Experiment gives Zn0.12Cd0.10Hg0.78Te (CdTe-like mode) a zone-centre LO phonon of 20 meV.

Experiment gives CuBr (γ) a zone-centre LO phonon of 21 meV.